Experimental results

In the laboratory, InSb (at 31000 nm) shows an extinction coefficient of 0.01.
According to lab measurements, Pd2Si (at 399.9 nm, hexagonal, in the basal plane) has an extinction coefficient of 2.5.
In the laboratory, Ta (at 546.1 nm) shows an extinction coefficient of 2.3.
In the laboratory, GaP (at 194 nm) shows an extinction coefficient of 2.1.
According to lab measurements, GaAs (at 25050 nm) has an extinction coefficient of 0.0021.
According to lab measurements, LiNbO3 (at 50000 nm, along c) has an extinction coefficient of 2.4.
In the laboratory, C (amorphous, film, at 632 nm, diamond-like carbon, KrF laser-sputtered from graphite, low-absorption film) shows an extinction coefficient of 0.035.
In the laboratory, Na (at 546 nm) shows an extinction coefficient of 2.2.
In the laboratory, PbTe (at 4133 nm) shows an extinction coefficient of 0.035.
In the laboratory, Al (at 653 nm) shows an extinction coefficient of 7.8.
In the laboratory, Tl (film, at 420 nm) shows an extinction coefficient of 2.
In the laboratory, Al2O3 (at 60 nm) shows an extinction coefficient of 0.72.
According to lab measurements, V (at 563.6 nm) has an extinction coefficient of 2.8.
According to lab measurements, SiC (at 193.7 nm, hexagonal, 298 K) has an extinction coefficient of 1.4.
According to lab measurements, SnO2 (film, at 400 nm) has an extinction coefficient of 0.005.
In the laboratory, GaSb (at 413.3 nm, 300 K) shows an extinction coefficient of 2.1.
In the laboratory, C (monolayer, at 550 nm, graphene) shows an extinction coefficient of 1.
According to lab measurements, Ag (film, at 186 nm, evaporated) has an extinction coefficient of 1.2.
According to lab measurements, Co (at 563.5 nm, in the basal plane) has an extinction coefficient of 3.7.
According to lab measurements, Cu (film, at 10250 nm) has an extinction coefficient of 61.
According to lab measurements, Ti (at 600 nm) has an extinction coefficient of 3.5.
According to lab measurements, Ge (at 1e+06 nm, at 300 GHz, partly sample-dependent) has an extinction coefficient of 0.02.
According to lab measurements, Ti (at 4762 nm) has an extinction coefficient of 10.
In the laboratory, Zr (at 632.8 nm, substrate under anodic oxide, from ellipsometric fit, 298 K) shows an extinction coefficient of 3.